NiB is a metal, with no band gap.

ThNi5 is a metal (E_g = 0 eV).